Experiments find that In3Mo15Se19 (hexagonal) has a superconducting temperature of 4.3 K.
Experiment gives PrFeAsO0.89F0.11 a superconducting temperature of 52 K.
Experiments find that La80Au20 (amorphous, rapidly quenched metallic glass) has a superconducting temperature of 3.6 K.
Experiments find that Eu1.85Ce0.15CuO4 (I4/mmm, polycrystal, T' tetragonal, onset, Ar-annealed, oxygen content nominal) has a superconducting temperature of 15 K.
Experiment gives DyMo6S8 (R-3, Mo6PbS8 type) a superconducting temperature of 2.1 K.
Experiment gives NbN (whiskers) a superconducting temperature of 14 K.
Experiments find that Bi2Sr2Ca2Cu3O10 (BSCCO 2223) has a superconducting temperature of 107 K.
Experiments find that FeTe0.8S0.2 (polycrystal, onset, exposed to air 110 days) has a superconducting temperature of 10 K.